Laboratory data

CeZn9 (for Ce) | measured | effective paramagnetic moment 2.64 μB
GdTe (for Gd, 100 to 500 K) | measured | effective paramagnetic moment 7.9 μB
K3Mn(CN)6 (low spin, for Mn, 80 K) | measured | effective paramagnetic moment 3.1 μB
Li7MnN4 (for Mn) | measured | effective paramagnetic moment 2.79 μB
Fe0.05TaSe2 (2H, for Fe, in the basal plane) | measured | effective paramagnetic moment 3.2 μB
NdNi2Si2 (for Nd) | measured | effective paramagnetic moment 3.73 μB
MnSO4(H2O) (powder, for Mn) | measured | effective paramagnetic moment 5.74 μB
U2N3 (P-3m1, β, La2O3 type, for U) | measured | effective paramagnetic moment 1.94 μB
PrCd (Pm-3m, CsCl type, sample with excess rare earth, for Pr) | measured | effective paramagnetic moment 3.2 μB
CePt2 (for Ce) | measured | effective paramagnetic moment 2.33 μB
Pd80Si20 (amorphous, dilute Mn impurity in the host alloy, for Mn) | measured | effective paramagnetic moment 5.7 μB
Y3Fe5O12 (amorphous, roller-quenched flakes, under 3% crystalline, for Fe) | measured | effective paramagnetic moment 4.4 μB
PrB6 (for Pr) | measured | effective paramagnetic moment 3.64 μB
HgCo(SCN)4 (for Co) | measured | effective paramagnetic moment 4.5 μB
CrBe12 (I4/mmm, Mn12Th type, for Cr) | measured | effective paramagnetic moment 1.44 μB
GdS1.90 (for Gd, 298 K) | measured | effective paramagnetic moment 7.15 μB
GdRu2Ge2 (for Gd) | measured | effective paramagnetic moment 8.2 μB
PrO2 (face-centered cubic, for Pr) | measured | effective paramagnetic moment 2.47 μB
K2VF5(H2O) (for V, 298 K) | measured | effective paramagnetic moment 2.72 μB
YbAu3 (Pmmn, polycrystal, TiCu3 type, Curie-Weiss fit 200-300 K, for Yb, 200 to 300 K) | measured | effective paramagnetic moment 3.95 μB
Tl3CrS3 (powder, for Cr) | measured | effective paramagnetic moment 3.8 μB
CuHg(SCN)4 (for Cu, 300 K) | measured | effective paramagnetic moment 1.83 μB
Sc2MnRu2Rh3B2 (for Mn) | measured | effective paramagnetic moment 2.3 μB
Fe2(SO4)3 (for Fe, 300 to 900 K) | measured | effective paramagnetic moment 5.8 μB
Ni (Fm-3m, fcc, for Ni) | measured | effective paramagnetic moment 1.6 μB
Sm2O3 (from susceptibility at T, not Curie-Weiss fit, for Sm, 543 K) | measured | effective paramagnetic moment 2.14 μB
CsWF6 (approximate, moment at 298 K, for W, 298 K) | measured | effective paramagnetic moment 0.5 μB
Pr2O3 (for Pr) | measured | effective paramagnetic moment 3.59 μB
CrB2 (for Cr, 100 to 600 K) | measured | effective paramagnetic moment 2.07 μB
CrI3 (for Cr) | measured | effective paramagnetic moment 4.03 μB
UGa2 (P6/mmm, AlB2 type, for U) | measured | effective paramagnetic moment 3.56 μB
NdFeSi (P4/nmm, PbFCl type, for Nd) | measured | effective paramagnetic moment 3.9 μB